Researchers measured B4C (powder, B 1s, for B, 298 K) and found that its core-level binding energy is 186.8 eV.

When RbI (4s1/2, for Rb) is measured, the core-level binding energy is 29.7 eV.

When Tm(IO3)3 (4d5/2, for Tm) is measured, the core-level binding energy is 180.1 eV.

When CaF2 (2p3/2, for Ca) is measured, the core-level binding energy is 347.9 eV.

When Zn5(OH)6(CO3)2 (hydrozincite, Zn 2p3/2, for Zn) is measured, the core-level binding energy is 1022.4 eV.

Researchers measured HfO2 (film, 4f5/2, calibrated with C 1s, film labelled HfOx, fully oxidized, for Hf) and found that its core-level binding energy is 18.6 eV.

When Al2Si2O5(OH)4 (powder, kaolinite, 2p, referenced to adventitious C 1s 284.8 eV, for Si) is measured, the core-level binding energy is 102.8 eV.

When Pd (3p3/2, for Pd) is measured, the core-level binding energy is 531 eV.

Researchers measured (NbSe4)3I (3d5/2, Se(-1+delta) near iodine, fitted component, for Se) and found that its core-level binding energy is 54.99 eV.

Researchers measured PtO2 (O 1s, average of database entries, for O) and found that its core-level binding energy is 531.7 eV.

Researchers measured AlOOH (boehmite, Al 2p, for Al) and found that its core-level binding energy is 74.2 eV.

When In (3d3/2, for In) is measured, the core-level binding energy is 451.2 eV.

When Na (2p3/2, for Na) is measured, the core-level binding energy is 30.65 eV.

When Al (2p, for Al) is measured, the core-level binding energy is 72.9 eV.

When Ta (4f7/2, for Ta) is measured, the core-level binding energy is 21.62 eV.

Researchers measured Ni (2p3/2, for Ni) and found that its core-level binding energy is 852.6 eV.